Researchers measured Zr3P (P42/n, Ti3P type) and found that its unit cell is a = 10.799 Å, c = 5.354 Å.
When BiF3 (orthorhombic, YF3 type) is measured, the unit cell is a = 6.561 Å, b = 7.015 Å, c = 4.841 Å.
Researchers measured DyNiC2 (CeNiC2 type) and found that its unit cell is a = 3.571 Å, b = 4.508 Å, c = 6.041 Å.
Researchers measured MgO (cubic) and found that its unit cell is a = 4.208 Å.
When FeOOH (α, goethite) is measured, the unit cell is a = 9.956 Å, b = 3.022 Å, c = 4.608 Å.
Researchers measured Ag2Te (fluorite type, cation positions deviate slightly from fluorite) and found that its unit cell is a = 6.57 Å.
Researchers measured YBa2Cu3O7 (orthorhombic 123, typical, oxygen-deficient O6+delta, delta < 1) and found that its unit cell is a = 3.82 Å, b = 3.89 Å, c = 11.68 Å.
When RbN3 (tetragonal) is measured, the unit cell is a = 6.36 Å.
When BaBi4Ti4O15 (bismuth layered perovskite, orthorhombic cell, 298 K) is measured, the unit cell is c = 41.78 Å.
Researchers measured LuNiAl (P-62m, ZrNiAl type) and found that its unit cell is a = 6.906 Å, c = 3.748 Å.
Researchers measured KNdGeS4 (monoclinic) and found that its unit cell is a = 6.57 Å, b = 6.69 Å, c = 8.67 Å.
Researchers measured Ba7Nb4MoO20 (P-3m1, powder, 7H polytype, 298 K) and found that its unit cell is a = 5.866 Å, c = 16.533 Å.
Researchers measured Nb3P (P42/n, Ti3P type) and found that its unit cell is a = 10.128 Å, c = 5.089 Å.
Researchers measured Sr2La8Si6O26 (apatite) and found that its unit cell is a = 9.69 Å, c = 7.22 Å.
Researchers measured Mn2GeTe4 (orthorhombic) and found that its unit cell is c = 6.564 Å.
Researchers measured In(PO3)3 (monoclinic, cell with b = 1958.1 pm) and found that its unit cell is a = 10.876 Å.